Measured properties

[lab-measured] Gd3Fe4AlO12 (Ia-3d, garnet): unit cell = a = 12.408 Å
[lab-measured] U (orthorhombic (α)): unit cell = a = 2.854 Å, c = 4.956 Å
[lab-measured] Fe3O4 (Fd-3m, magnetite (spinel), 296 K): unit cell = a = 8.395 Å
[lab-measured] V7O13 (Magneli phase, triclinic, triclinic, Le Page-Strobel L-cell setting): unit cell = a = 5.439 Å, b = 7.013 Å, c = 37.161 Å
[lab-measured] EuIn2As2 (hexagonal): unit cell = a = 4.205 Å, c = 17.887 Å
[lab-measured] ZnSiP2 (I-42d, chalcopyrite, 298 K): unit cell = a = 5.401 Å
[lab-measured] Ba(Ce0.5Pa0.5)O3 ((NH4)3FeF6 type ordered perovskite): unit cell = a = 8.8 Å
[lab-measured] Al4NdNi (orthorhombic): unit cell = a = 4.11 Å, b = 15.48 Å, c = 6.669 Å
[lab-measured] Th3N2(NH)3 (powder, hexagonal): unit cell = a = 3.98 Å, c = 30.15 Å
[lab-measured] LiGaSe2: unit cell = b = 8.227 Å
[lab-measured] KRh4Sb10Sn2 (Im-3, filled skutterudite): unit cell = a = 9.282 Å
[lab-measured] Li0.89PbVS3 (lithium-intercalated PbVS3, monoclinic): unit cell = a = 5.72 Å, b = 5.74 Å, c = 23.9 Å